Values from experiment

## ZnSO4(H2O)6 (bianchite)
Experimental results
monoclinic angle β: 98.27 °

## Cs2MnGe3S8 (monoclinic)
Experimental results
monoclinic angle β: 97.436 °

## SiO2 (low tridymite (monoclinic Cc))
Experimental results
monoclinic angle β: 118 °

## W20O58 (monoclinic β)
Experimental results
monoclinic angle β: 95 °

## Na2CO3 (powder, 93 K)
Experimental results
monoclinic angle β: 101.87 °

## TmBr3(H2O)6 (monoclinic)
Experimental results
monoclinic angle β: 93.44 °

## Cr3S4 (Cr3S4 type)
Experimental results
monoclinic angle β: 91.2 °

## TiCl3 (γ, AlCl3 type)
Experimental results
monoclinic angle β: 109.18 °

## CdPb2TeO6 (monoclinic)
Experimental results
monoclinic angle β: 107.53 °

## Cu3SmS3 (monoclinic)
Experimental results
monoclinic angle β: 98 °

## Yb5ErCl13
Experimental results
monoclinic angle β: 98.5 °

## W18O49 (γ)
Experimental results
monoclinic angle β: 115.03 °

## AlPO4(H2O)2 (metavariscite, monoclinic, axis setting with a shortest)
Experimental results
monoclinic angle β: 90.35 °

## Fe2(AsO4)(SO4)(OH)(H2O)5 (sarmientite)
Experimental results
monoclinic angle β: 97.65 °

## BaFe4(PO4)3(OH)3 (johntomaite)
Experimental results
monoclinic angle β: 100.19 °

## LiAl(SiO3)2 (spodumene)
Experimental results
monoclinic angle β: 110.3 °

## KCrP2O7 (NaFeP2O7 (I) type)
Experimental results
monoclinic angle β: 106.53 °

## H2FeAl2SiO7 (chloritoid, 298 K)
Experimental results
monoclinic angle β: 101.77 °

## Eu(OH)MoO4 (anhydrous, hydrothermally grown)
Experimental results
monoclinic angle β: 113 °

## NaCaBa3Y(CO3)6(H2O)3 (mckelveyite-(Y), monoclinic)
Experimental results
monoclinic angle β: 112.44 °

## SmO(OH) (monoclinic)
Experimental results
monoclinic angle β: 108.6 °

## Pb9Sb10S23ClO0.5 (pillaite)
Experimental results
monoclinic angle β: 99.62 °

## Na2Fe3Al2Si8O22(OH)2 (ferro-glaucophane, 298 K)
Experimental results
monoclinic angle β: 103.6 °

## EuB9O13(OH)4(H2O)
Experimental results
monoclinic angle β: 90.065 °